How wide is the bandgap in Rb3Bi2Br9? It's 2.62 eV.

MnBi has no bandgap: it is a metal.